Task: give the experimental result for PbBi2S4 (galenobismutite, X-ray density).
Answer: density 7.2 g/cm³

Q: What density has been measured for Sb (R-3m, A7)?
A: 6.7 g/cm³.

Task: give the experimental result for Sr (rounded value, 298 K).
Answer: density 2.6 g/cm³

Q: What density has been measured for KFe4(OH)4(AsO4)3(H2O)6 (pharmacosiderite, cubic)?
A: 3 g/cm³.

Task: give the experimental result for Ba (Im-3m, bcc, 293 K).
Answer: density 3.6 g/cm³

Task: give the experimental result for Ca1.55Sm0.45MnO4 (orthorhombic).
Answer: density 4.9 g/cm³

Task: give the experimental result for ZnS (β, 300 K).
Answer: density 4.1 g/cm³

Q: What density has been measured for Ba6Ta2O11 (face-centered cubic)?
A: 6.8 g/cm³.

Task: give the experimental result for Fe7C3 (powder, ferromagnetic, 300 K).
Answer: density 7.6 g/cm³

Q: What density has been measured for MgF2 (P42/mnm, sellaite)?
A: 3.2 g/cm³.

Q: What density has been measured for Ba(IO3)2(H2O)?
A: 4.7 g/cm³.

Task: give the experimental result for U (α, orthorhombic, 298 K).
Answer: density 19 g/cm³